Experimental results

formula & method & linear thermal expansion coefficient [10⁻⁶/K] \\
\hline
CaCO3 (R-3c, calcite, along c, 293 to 373 K) & experiment & 25 \\
Sn (Fd-3m, gray tin, 110 to 291 K) & experiment & 5.3 \\
La2Mg3(NO3)12(H2O)24 (trigonal, along c, 80 K) & experiment & 36 \\
Al (Fm-3m, fcc, 99.97% purity, 273 to 373 K) & experiment & 24 \\
Al2O3 (ceramic, substrate ceramic) & experiment & 5.5 \\
SiC (300 to 1072 K) & experiment & 3.5 \\
CoMn2O4 (spinel, 1073 K) & experiment & 7 \\
Tl & experiment & 28 \\